{"formula": "Al (from low-temperature heat capacity, calorimetric)", "source": "measured", "Debye temperature [K]": 428}
{"formula": "CaF2 (Fm-3m, fluorite type, from low-temperature heat capacity, calorimetric)", "source": "measured", "Debye temperature [K]": 510}
{"formula": "In (face-centred tetragonal, 0 K)", "source": "measured", "Debye temperature [K]": 108.8}
{"formula": "NdN (ceramic, approximate value, calorimetric)", "source": "measured", "Debye temperature [K]": 360}
{"formula": "Tm3Al5O12", "source": "measured", "Debye temperature [K]": 620}
{"formula": "Fe2SiO4 (Pnma, olivine (α), mean over 350-700 K, from heat capacity, calorimetric, 350 to 700 K)", "source": "measured", "Debye temperature [K]": 691}
{"formula": "Hg2.82AsF6 (calorimetric)", "source": "measured", "Debye temperature [K]": 78}
{"formula": "Ti2AlN (211 MAX phase, diffraction)", "source": "measured", "Debye temperature [K]": 600}